| compound | formation enthalpy [kcal/mol], lab-measured |
|---|---|
| MgCO3 (298 K) | -262 |
| HgBr2 (298 K) | -41 |
| U2N3 (298 K) | -169 |
| LaOCl (298 K) | -244 |
| SnCu3 (298 K) | -8 |
| PbI2 (CdI2 type, 298 K) | -42 |
| Fe7Si8O22(OH)2 (298 K) | -2290 |
| DyAs (Fm-3m, NaCl structure) | -78 |
| Fe3C (298 K) | 6 |
| TlI (II, 298 K) | -30 |
| Ca3(PO4)2 (whitlockite, 298 K) | -986 |
| CsH (298 K) | -12 |
| Cs2O (298 K) | -83 |
| NiO (298 K) | -58 |
| MoO2.75 (298 K) | -168 |
| ReBr3 (298 K) | -39 |